- MnCl2(H2O)2 (for Mn-O): bond length (measured) 2.15 Å
- NiAs (P63/mmc, NiAs type, for Ni-Ni): bond length (measured) 2.5 Å
- Co3O4 (Fd-3m, spinel, for Co-O): bond length (measured) 1.92 Å
- CsOH (Cmcm, powder, orthorhombic, for Cs-O, 298 K): bond length (measured) 2.94 Å